Reported measurements

In the laboratory, Au (fcc) shows a cohesive energy of 354 kJ/mol.
In the laboratory, Th (enthalpy of atomisation at 298 K, not 0 K, 298 K) shows a cohesive energy of 575.3 kJ/mol.
According to lab measurements, Cu (standard atomisation enthalpy at 298 K, 298 K) has a cohesive energy of 338 kJ/mol.
In the laboratory, Sb (enthalpy of atomization) shows a cohesive energy of 254 kJ/mol.
According to lab measurements, Ru has a cohesive energy of 653 kJ/mol.
In the laboratory, Rh (standard enthalpy of atomization at 25 C, most stable form, 298 K) shows a cohesive energy of 577 kJ/mol.
According to lab measurements, Se (enthalpy of atomisation) has a cohesive energy of 235.35 kJ/mol.
According to lab measurements, MnO (enthalpy of atomisation at 298 K, 298 K) has a cohesive energy of 915.1 kJ/mol.
In the laboratory, Pb (fcc) shows a cohesive energy of 196.7 kJ/mol.
In the laboratory, Sr (enthalpy of atomization from standard state, 298 K) shows a cohesive energy of 165 kJ/mol.
In the laboratory, ZnS (atomisation enthalpy at 298 K, 298 K) shows a cohesive energy of 615.51 kJ/mol.
In the laboratory, Si (sublimation enthalpy to atoms) shows a cohesive energy of 450 kJ/mol.